formula	volume thermal expansion coefficient (lab-measured) [10⁻⁶/K]
CaO (Fm-3m, NaCl type, 293 to 373 K)	28
NiAs2 (300 K)	30
C60O (Pa-3, simple cubic, average below the 278 K transition)	73
KCl (mean over range, 195 to 298 K)	101
Fe2Si2O6 (Pbca, orthoferrosilite, mean from room temperature)	39.3
Ni	42
Mn3Al2(SiO4)3 (garnet, 293 K)	15
Mg1.82Fe0.18SiO4 (Fd-3m, ringwoodite, anhydrous, 298 K)	25
SrSO4	61
K2CO3 (mean over range, 195 to 292 K)	130
MgSiO3 (I41/a, garnet)	22
Hf (three times linear coefficient)	18
NH4Cl (Pm-3m, B2, mean over range that includes the -30.6 C transition, 195 to 292 K)	280
H2O (P63/mmc, ice Ih, 273 K)	159
Al0.8Ga0.2PO4 (C2221, low cristobalite, orthorhombic, mean below transition to cubic phase)	79.1
FeTiO3 (R-3, ilmenite, mean up to 1050 C)	30
Co2SiO4 (298 K)	22.7
CaCO3 (aragonite, 293 to 673 K)	65.3
Ag (fcc, solid near melting point)	81
H2O (ice I, bulk measurement, smoothed, 260 K)	152
Zn (473 K)	104
Fe3Al2(SiO4)3 (garnet (almandine), 293 K)	15
Cu (293 K)	50.1
SmBa2Cu3O6.9 (powder, 93 to 173 K)	20.6
Ca0.5Hf2(PO4)3 (powder, NZP type, 298 to 1273 K)	0.92
K2SO4 (Pnma, arcanite, orthorhombic)	130
Al2SiO5 (kyanite, 1073 K)	30
KBr (mean over range printed as 0-79 C)	110
Pd (three times linear coefficient)	33
(Mg0.8Fe0.2)2SiO4 (Fd-3m, spinel, in vacuum, from Grüneisen-theory fit to measured V/V0, 699 K)	26.2
CsF (mean over range, 303 to 348 K)	95
Pb0.94Cd0.06TiO3 (tetragonal, average bulk (volume) coefficient, 298 to 743 K)	-24